Measured properties

| composition | linear thermal expansion coefficient [10⁻⁶/K], experimental |
|---|---|
| MoSi2 (I4/mmm, C11b, along a, 300 K) | 8.2 |
| BeO (polycrystal, 298 to 2273 K) | 11.1 |
| Gd3Sc2Ga3O12 (Ia-3d, garnet) | 7.4 |
| Al3Fe (850 K) | 17.6 |